Values from experiment

When Al(OH)3 is measured, the density is 2.5 g/cm³. Researchers measured Cd3As2 (I41cd, tetragonal) and found that its density is 6.2 g/cm³. When KClO3 is measured, the density is 2.3 g/cm³. Researchers measured ZnGeAs2 (I-42d, chalcopyrite, 298 K) and found that its density is 5.3 g/cm³. Researchers measured CdS (zincblende) and found that its density is 4.8 g/cm³. Researchers measured IrTe2 (P-3m1) and found that its density is 10 g/cm³. When CuFe(SO4)2(OH)(H2O)4 (P21/m, guildite, measured specific gravity) is measured, the density is 2.7 g/cm³. Researchers measured P (yellow, given as specific gravity) and found that its density is 1.8 g/cm³. Researchers measured Cr (hydrogen removed, 99.5-99.7% Cr, direct determination, 223 K) and found that its density is 7.2 g/cm³. When Ti5Si3 (hexagonal, X-ray density) is measured, the density is 4.3 g/cm³. When NaAlSi2O6 (C2/c, jadeite) is measured, the density is 3.2 g/cm³. When ZrSiO4 (I41/amd, zircon, specific gravity, gem-quality natural mineral) is measured, the density is 4.7 g/cm³. Researchers measured Sm2S3 (γ) and found that its density is 5.9 g/cm³. When Bi7Te3 (R-3m, hedleyite, measured specific gravity, natural mineral) is measured, the density is 8.9 g/cm³. When LiH (7Li isotope, 298 K) is measured, the density is 0.78 g/cm³. When GaNH4(SO4)2(H2O)12 is measured, the density is 1.8 g/cm³. Researchers measured S (specific gravity) and found that its density is 2.1 g/cm³. When Cu (given as specific gravity, 298 K) is measured, the density is 8.9 g/cm³. Researchers measured Pr2PbSe4 (cubic, calculated from X-ray cell) and found that its density is 7.4 g/cm³. When P6N6Cl12 (cyclic hexamer, triclinic) is measured, the density is 2 g/cm³. When ZrSi2 (orthorhombic) is measured, the density is 4.9 g/cm³. When ZnCO3 (smithsonite) is measured, the density is 4.5 g/cm³. When U (Cmcm, α, orthorhombic, 298 K) is measured, the density is 19 g/cm³. Researchers measured K2U2O4(VO4)2(H2O)3 (carnotite, specific gravity) and found that its density is 4.5 g/cm³.